Values from experiment

formula, source, resistivity [μΩ cm]
"Cu0.796Pd0.204 (70 wt% Cu, 273 K)", experimental, 16.87
"Ag (conductivity, electrolytic, 465.3 K)", experimental, 2.608